RbI (298 K) by measurement -> formation enthalpy -328 kJ/mol
MgSO4 (298 K) by measurement -> formation enthalpy -1311 kJ/mol
Ni2Ge by measurement -> formation enthalpy -110.1 kJ/mol
Sr2SiO4 by measurement -> formation enthalpy -2305 kJ/mol